Experimental results

[experimental] LiTaO3: piezoelectric coefficient e22 = 1.6 C/m²